| formula | cohesive energy [kJ/mol], measured |
|---|---|
| Sc (sublimation enthalpy to monatomic gas at 298 K, 298 K) | 377.8 |
| SnCl2 (enthalpy of atomisation at 298.15 K, 298.15 K) | 870.6 |
| Ga (atomization enthalpy at 0 K, 0 K) | 271 |
| W (sublimation heat at 25 C, 298 K) | 847.8 |